{"formula": "Li0.8Co4Sb11Sn (Im-3, filled skutterudite)", "source": "experimental", "unit cell": "a = 9.06 Å"}
{"formula": "AgInTe2 (I-42d, chalcopyrite)", "source": "experimental", "unit cell": "a = 6.4 Å"}
{"formula": "Mg1.05Fe1.9V0.05O4 (Fd-3m, spinel, slowly cooled)", "source": "experimental", "unit cell": "a = 8.38 Å"}
{"formula": "Nb3Sb (cubic)", "source": "experimental", "unit cell": "a = 5.26 Å"}
{"formula": "Si38C5N57 (film, α-Si3N4 type, nanocrystalline layer of film, film composition)", "source": "experimental", "unit cell": "a = 7.74 Å, c = 5.85 Å"}
{"formula": "AmN (Fm-3m, NaCl type)", "source": "experimental", "unit cell": "a = 4.99 Å"}
{"formula": "Ca2Al2SiO7(H2O)8 (strätlingite, natural mineral)", "source": "experimental", "unit cell": "a = 5.74 Å, c = 37.59 Å"}
{"formula": "NiS (R3m, millerite, natural crystal, about 1.9% Fe and 0.4% Co on Ni site)", "source": "experimental", "unit cell": "a = 9.62 Å, c = 3.15 Å"}
{"formula": "NdGaO3 (orthorhombic)", "source": "experimental", "unit cell": "a = 5.43 Å, b = 5.5 Å, c = 7.71 Å"}
{"formula": "ZnMg0.5Ti0.5MnO4 (Fd-3m, cubic spinel, 298 K)", "source": "experimental", "unit cell": "a = 8.4 Å"}
{"formula": "ThC2 (α, pseudo-orthorhombic cell, pseudo-orthorhombic description of monoclinic lattice, cooled from melt)", "source": "experimental", "unit cell": "a = 10.55 Å, b = 8.23 Å, c = 4.2 Å"}
{"formula": "TiNiSi (Co2Si type)", "source": "experimental", "unit cell": "a = 6.15 Å, b = 3.67 Å, c = 7.02 Å"}